Reported measurements

| formula | unit cell, experimental |
|---|---|
| NdFe11TiN (I4/mmm, polycrystal, melt-spun then nitrided, nominal N content) | a = 8.645 Å, c = 4.838 Å |
| KNbO3 (orthorhombic) | a = 5.69 Å, b = 3.969 Å, c = 5.726 Å |
| Pb4La2Se7 (I-43d, Th3P4 type) | a = 8.923 Å |
| Te (A8) | a = 4.46 Å, c = 5.92 Å |
| PrP3O9(H2O)3 (P-6) | a = 6.743 Å, c = 6.048 Å |
| (NH4)8P8O24(Te(OH)6)(H2O)2 | a = 15.146 Å, b = 11.049 Å, c = 12.189 Å |
| Mg3Cd (P63/mmc, DO19) | a = 6.306 Å, c = 5.08 Å |
| TlS (I4/mcm, TlSe type, normal conditions) | a = 7.77 Å, c = 6.79 Å |
| K(Fe0.5Na0.5)F3 (perovskite type) | a = 8.323 Å |
| In2NiS4 (Fd-3m, spinel structure) | a = 10.49 Å |
| CrOCl (FeOCl type) | a = 3.863 Å, b = 3.182 Å, c = 7.694 Å |
| YbGaCoO4 (R-3m, (1,1)-type) | c = 25.08 Å |
| CuSbS2 (chalcostibite, Pnam setting) | a = 6.008 Å, b = 14.456 Å, c = 3.784 Å |
| Ca2Al2Si3O10(OH)2 (prehnite) | a = 4.63 Å, b = 5.49 Å, c = 18.48 Å |
| KNO3 (orthorhombic) | a = 5.43 Å, b = 9.14 Å, c = 6.41 Å |
| Al65Cu20Fe15 (Pm-3m, film, CsCl structure, sputtered, annealed at 450 C, metastable, disordered site occupation) | a = 2.94 Å |
| Ti2.06Mo (Im-3m, powder, bcc, nominal composition, hydrogen-free, annealed, 298 K) | a = 3.207 Å |
| Pb2Cu2(SO4)(SeO3)(OH)4 (munakataite) | c = 9.281 Å |
| Cu5Sn (Im-3m, β, A2, approximate composition; stable above 600 C) | a = 2.97 Å |
| K4Na5Al3B21O47H13 (298 K) | a = 11.626 Å, b = 20.972 Å, c = 16.782 Å |
| CaC2 | a = 3.88 Å |
| Tm2O3 (Ia-3, C-type (cubic Mn2O3 type)) | a = 10.455 Å |
| Ge (Fd-3m, diamond, 99.9% purity, 503 K) | a = 5.655 Å |
| Nd2Pb(SiSe4)2 (trigonal) | a = 9.3 Å, c = 27.67 Å |
| Ba14Cu3Ir8O33 (P321) | a = 10.146 Å, c = 29.957 Å |
| Nd2Zr2O7 (Fd-3m, pyrochlore) | a = 10.661 Å |
| Ni0.78Fe0.25Si1.9475 (ξ) | a = 5.392 Å |
| CaAl2Si2O8(H2O)4 (gismondine) | c = 9.843 Å |
| V2O5 (orthorhombic) | a = 11.5 Å, b = 4.369 Å, c = 3.563 Å |
| LaBi (Fm-3m, NaCl type) | a = 6.565 Å |
| Al4Ge2Fe (powder, tetragonal, mechanically alloyed) | a = 6.417 Å, c = 9.521 Å |
| Rh0.297Mn0.703 (Fm-3m, γ-Mn (fcc), quenched from 1050 °C) | a = 3.828 Å |